Laboratory data

Fe0.260Co0.246Ni0.494 (K1; composition converted from mass %, 473 K) | experimental | magnetic anisotropy constant 0.0004 MJ/m³
Mn3Ge (I4/mmm, D0_22, 298 K) | experimental | magnetic anisotropy constant 0.91 MJ/m³
Fe0.105Co0.397Ni0.498 (K1; composition converted from mass %, 293 K) | experimental | magnetic anisotropy constant -0.0072 MJ/m³
Co (uniaxial Ku1, 293 K) | experimental | magnetic anisotropy constant 0.43 MJ/m³
Mn1.01Zn0.21Fe1.78O4 (293 K) | experimental | magnetic anisotropy constant -0.001 MJ/m³
Fe3O4 (cubic) | experimental | magnetic anisotropy constant -0.012 MJ/m³
BaCo1.5Fe16.5O27 (hexagonal, K1, 77 K) | experimental | magnetic anisotropy constant -0.498 MJ/m³
Fe0.15Co0.25Ni0.6 (K1; composition in %, 293 K) | experimental | magnetic anisotropy constant -0.0026 MJ/m³
CoPt (P4/mmm, L1_0, uniaxial Ku, ordered, 298 K) | experimental | magnetic anisotropy constant 4.5 MJ/m³
Y2Fe14B (K1, 4.2 K) | experimental | magnetic anisotropy constant 0.8 MJ/m³
Ni0.386Fe0.614 (furnace cooled, more nearly disordered, 298 K) | experimental | magnetic anisotropy constant 0.0005 MJ/m³
Co0.04Fe2.96O4 (295 K) | experimental | magnetic anisotropy constant 0.03 MJ/m³
Ni (173 K) | experimental | magnetic anisotropy constant -0.03 MJ/m³
Zn0.30Fe2.70O4 (K1, 90 K) | experimental | magnetic anisotropy constant -0.0213 MJ/m³
BaFe12O19 (P63/mmc, M-type hexaferrite) | experimental | magnetic anisotropy constant 0.3 MJ/m³
Co0.65Ni0.35 (nominal composition, 298 K) | experimental | magnetic anisotropy constant -0.026 MJ/m³
Co (298 K) | experimental | magnetic anisotropy constant 0.453 MJ/m³
MnFe2O4 (298 K) | experimental | magnetic anisotropy constant -0.0036 MJ/m³
Mn0.1Fe2.9O4 (90 K) | experimental | magnetic anisotropy constant -0.006 MJ/m³
Fe0.6Co0.4 (bcc) | experimental | magnetic anisotropy constant 0.004 MJ/m³
BaFe12O19 (K1, 298 K) | experimental | magnetic anisotropy constant 0.325 MJ/m³
Tb (axial constant K1, magnitude only, magnetic saturation not achieved, 11 K) | experimental | magnetic anisotropy constant 50 MJ/m³
Fe0.10Co0.20Ni0.70 (Fm-3m, fcc, K1; alloy percentages not stated as at.% or wt.%, 473 K) | experimental | magnetic anisotropy constant -0.00252 MJ/m³
MnBi (hexagonal, 298 K) | experimental | magnetic anisotropy constant 0.91 MJ/m³
Fe0.2Co0.15Ni0.65 (K1, 671 K) | experimental | magnetic anisotropy constant -0.00032 MJ/m³
Fe2.39Ti0.61O4 (titanomagnetite, spinel, K1', includes magnetoelastic part, 298 K) | experimental | magnetic anisotropy constant 0.00202 MJ/m³
PdFe (P4/mmm, film, CuAu(I) type, net perpendicular Ku, epitaxial (001) film, annealed multilayer, along c) | experimental | magnetic anisotropy constant 0.6 MJ/m³
Fe (α) | experimental | magnetic anisotropy constant 0.048 MJ/m³
Co0.0074Mg0.75Mn0.53Fe1.71O3.9674 (Fd-3m, spinel, K1, 88 K) | experimental | magnetic anisotropy constant -0.0109 MJ/m³
Fe3O4 (K1, 293 K) | experimental | magnetic anisotropy constant -0.011 MJ/m³
Fe2.9Ti0.10O4 (298 K) | experimental | magnetic anisotropy constant -0.025 MJ/m³
Li0.034Fe2.949O4 (K1, 290 K) | experimental | magnetic anisotropy constant -0.0095 MJ/m³